Experimental results

Experiment gives PbNb3S6 (hexagonal Pb1/3NbS2 intercalate) a unit cell of c = 14.813 Å.

Experiments find that MnNi3 (Pm-3m, L1_2) has a unit cell of a = 3.59 Å.

Experiments find that RuP2 (loellingite, 298 K) has a unit cell of a = 5.117 Å.

Experiments find that Tm2Si2O7 has a unit cell of a = 6.824 Å, b = 8.91 Å, c = 4.704 Å.

Experiments find that Na3GaF6 (cryolite type) has a unit cell of a = 5.47 Å, b = 5.68 Å, c = 7.88 Å.

Experiment gives Ca3Al6Si12O36(H2O)18 (levyne) a unit cell of a = 13.32 Å.

Experiments find that LaClH0.82 (R-3m, ZrBr type) has a unit cell of a = 4.099 Å, c = 27.585 Å.

Experiment gives Ca5(PO4)3Cl (chlorapatite, natural mineral, minor OH and F) a unit cell of a = 9.606 Å, c = 6.785 Å.

Experiments find that HoRh (Pm-3m, CsCl type, 298 K) has a unit cell of a = 3.377 Å.

Experiment gives TbPdGa2 (MgCuAl2 type) a unit cell of a = 4.422 Å, b = 10.115 Å, c = 6.609 Å.

Experiment gives Fe2P (P321, hexagonal) a unit cell of a = 5.852 Å, c = 3.453 Å.

Experiment gives CaAl2Si7O18(H2O)6 (heulandite) a unit cell of a = 7.45 Å, b = 17.8 Å, c = 15.85 Å.

Experiment gives Pb4Sb6S13 (robinsonite, monoclinic) a unit cell of c = 24.42 Å.

Experiments find that KF(H2O)2 (orthorhombic) has a unit cell of a = 5.185 Å, b = 8.833 Å, c = 4.085 Å.

Experiments find that Dy2(W0.6667V1.3333)O7 (Fd-3m, cubic) has a unit cell of a = 10.191 Å.

Experiment gives La(Ni0.5Ru0.5)O3 (perovskite) a unit cell of a = 7.9 Å.

Experiment gives GaAs (cubic) a unit cell of a = 5.646 Å.

Experiments find that UBe13 (cubic) has a unit cell of a = 10.257 Å.

Experiment gives Se (γ) a unit cell of a = 4.36 Å, c = 4.96 Å.

Experiment gives K3BP2 a unit cell of a = 9.362 Å, b = 8.894 Å, c = 9.013 Å.

Experiments find that Pb7S2Br10 (hexagonal) has a unit cell of a = 12.273 Å.

Experiments find that K2Cu3O(SO4)3 (fedotovite) has a unit cell of a = 19.037 Å, b = 9.479 Å, c = 14.231 Å.

Experiments find that V3B4 has a unit cell of a = 3.03 Å, b = 13.18 Å, c = 2.986 Å.

Experiment gives Cu2GeSe3 (monoclinic, small cell, beta 125.83 deg) a unit cell of a = 6.772 Å, b = 3.956 Å, c = 3.958 Å.

Experiments find that Sn (I41/amd, beta (white tin), average of several determinations, 298 K) has a unit cell of a = 5.832 Å, c = 3.182 Å.

Experiment gives Na0.77CoO2 (powder, monoclinic, ABCABC oxygen packing) a unit cell of a = 4.88 Å, b = 2.866 Å, c = 5.77 Å.

Experiment gives Sb3Cl11F4 a unit cell of a = 12.359 Å, b = 16.48 Å, c = 9.387 Å.

Experiments find that LaPb3 (cubic) has a unit cell of a = 4.893 Å.

Experiments find that Co3O4 (Fd-3m, spinel) has a unit cell of a = 8.07 Å.

Experiment gives YbFe2O4 (R-3m, (1,1)-type) a unit cell of a = 3.452 Å.

Experiment gives Na3PaF8 (I4/mmm, tetragonal) a unit cell of a = 5.487 Å, c = 10.89 Å.

Experiment gives Fe2Mo3O8 (P63mc, kamiokite) a unit cell of a = 5.782 Å, c = 10.053 Å.